Experimental results

formula	resistivity (experimental) [μΩ cm]
Zr (hexagonal, 273 K)	40
Pd (773 K)	28